Reported measurements

Experiments find that ScFe2 has a melting point of 1600 °C.
Experiments find that BeO (ceramic, 99.5% BeO) has a melting point of 2570 °C.
Experiment gives K2Mo8O25 (incongruent) a melting point of 646 °C.
Experiment gives NbCl5 a melting point of 204 °C.
Experiment gives Na2S(H2O)5 (congruent) a melting point of 97 °C.
Experiments find that MgCu2 (Fd-3m, C15) has a melting point of 819 °C.
Experiment gives LiGaGe2S6 (orthorhombic) a melting point of 663 °C.
Experiments find that Cs2ThF6 (congruent) has a melting point of 869 °C.
Experiments find that ZrSi2 (Cmcm, C49, ZrSi2 type) has a melting point of 1600 °C.
Experiment gives YB12 (cubic) a melting point of 2200 °C.
Experiments find that K2Ca(CO3)2 (in air) has a melting point of 815 °C.
Experiment gives AlCl3 (sublimes at 181.1 C) a melting point of 193 °C.
Experiment gives CaTl3 a melting point of 524 °C.
Experiments find that Rb3Mn2Cl7 has a melting point of 475 °C.
Experiments find that SnTe has a melting point of 804 °C.
Experiment gives KMg3AlSi3O10F2 (fluorphlogopite mica) a melting point of 1360 °C.
Experiments find that Ne (solid) has a melting point of -249 °C.
Experiments find that NbBe12 has a melting point of 1650 °C.
Experiments find that Cr7C3 has a melting point of 1730 °C.
Experiments find that Ti5Si3 has a melting point of 2130 °C.
Experiments find that ZnF2 has a melting point of 950 °C.
Experiments find that CaF2 (cubic) has a melting point of 1420 °C.
Experiment gives Al (commercial purity) a melting point of 657 °C.
Experiment gives Cu(NO3)2(H2O)3 a melting point of 115 °C.
Experiments find that Y2SiO5 (C2/c, monoclinic C) has a melting point of 1980 °C.
Experiments find that Be has a melting point of 1280 °C.
Experiments find that CaS (oldhamite) has a melting point of 2450 °C.
Experiments find that Fe3O4 has a melting point of 1590 °C.
Experiments find that Ca(VO3)2 (incongruent) has a melting point of 775 °C.
Experiment gives PtGe (congruent) a melting point of 1080 °C.
Experiments find that Zr (bcc β) has a melting point of 1860 °C.
Experiment gives Ce2O2S a melting point of 1890 °C.